triiron aluminide (Fe3Al)
Forbidden gap: 0 eV

BaFe4Sb12
Forbidden gap: 0 eV